Reported measurements

Ag3Sb (Pmm2, at 580 nm, dyscrasite, R2, maximum for polarised light) by measurement -> reflectance 63 %
Mn7SiO12 (I41/acd, at 400 nm, braunite, R2, higher of two polarised values) by measurement -> reflectance 25.4 %
Pd (at 750 nm, specular) by measurement -> reflectance 66 %
AgCN (at 23000 nm, residual-ray band) by measurement -> reflectance 8.3 %
UO2 (Fm-3m, uraninite, green light, natural mineral) by measurement -> reflectance 15 %
Te (at 546 nm, trigonal, ordinary ray, in air, native mineral, in the basal plane) by measurement -> reflectance 60.2 %
Ge (at 826.6 nm, derived from ellipsometric dielectric constants) by measurement -> reflectance 41.9 %
PdNiAs (at 580 nm, majakite) by measurement -> reflectance 55.2 %
Pb21Sb23S55Cl (at 400 nm, dadsonite, R1, lower of two polarised values) by measurement -> reflectance 44 %
Rh (film, at 10000 nm, fresh vacuum-evaporated surface) by measurement -> reflectance 96 %
As4S5 (at 400 nm, uzonite, R1, polished section) by measurement -> reflectance 20.1 %
Ba (at 600 nm, smooth surface, 298 K) by measurement -> reflectance 51 %